{"formula": "Nd (298.15 K)", "source": "experimental", "heat capacity [J/(mol K)]": 27.45}
{"formula": "As (293 K)", "source": "experimental", "heat capacity [J/(mol K)]": 25.1}
{"formula": "Co (near room temperature)", "source": "experimental", "heat capacity [J/(mol K)]": 24.8}
{"formula": "TlCl (273 K)", "source": "experimental", "heat capacity [J/(mol K)]": 52.2}
{"formula": "Sn (mean over range, 273 to 373 K)", "source": "experimental", "heat capacity [J/(mol K)]": 26.8}
{"formula": "GaAs", "source": "experimental", "heat capacity [J/(mol K)]": 45.8}
{"formula": "Al (normal conditions)", "source": "experimental", "heat capacity [J/(mol K)]": 24.2}
{"formula": "W (0.14% impurities, 288 to 366 K)", "source": "experimental", "heat capacity [J/(mol K)]": 26.2}
{"formula": "C (diamond)", "source": "experimental", "heat capacity [J/(mol K)]": 6.37}
{"formula": "Ni0.2Zn0.8Fe2O4 (annealed at 1200 C, 297.66 K)", "source": "experimental", "heat capacity [J/(mol K)]": 145.2}
{"formula": "Zn2SiO4 (298 K)", "source": "experimental", "heat capacity [J/(mol K)]": 121.3}
{"formula": "CrCl2 (298.15 K)", "source": "experimental", "heat capacity [J/(mol K)]": 71.17}
{"formula": "Pb (average specific heat of solid)", "source": "experimental", "heat capacity [J/(mol K)]": 26.9}
{"formula": "As2O5", "source": "experimental", "heat capacity [J/(mol K)]": 116.5}
{"formula": "V (mean over 0-100 C, 273 to 373 K)", "source": "experimental", "heat capacity [J/(mol K)]": 26}
{"formula": "AsI3 (R-3, D0_5, trigonal, 298 K)", "source": "experimental", "heat capacity [J/(mol K)]": 105.8}